Researchers measured NiO (cation vacancies, from temperature dependence of chemical diffusion coefficient, for Ni) and found that its vacancy migration energy is 141 kJ/mol.